Reported measurements

formula & method & resistivity [μΩ cm] \\
\hline
Pu (polycrystal, α, 298 K) & experiment & 142 \\
BaRuO3 (perovskite, 300 K) & experiment & 1800 \\
Ir (Fm-3m, fcc, 298 K) & experiment & 4.9 \\
Cu0.284Ni0.716 (alloy, composition converted from wt%, 100 K) & experiment & 26.73 \\
Sn (bct, 293 K) & experiment & 13 \\
Ho (hexagonal, along c, 298 K) & experiment & 54.2 \\
Ag & experiment & 1.591 \\
W (approximate conductivity, 293 K) & experiment & 5.56 \\
CoSi2 & experiment & 17.25 \\
Fe0.9905Ni0.0095 (300 K) & experiment & 12.4 \\
Y (P63/mmc, α, hcp, along c, 298 K) & experiment & 35.5 \\
LaB6 (ceramic, sintered, 298 K) & experiment & 12 \\